Measured properties

UPt3 (lower of two superconducting transitions) by measurement -> superconducting temperature 0.48 K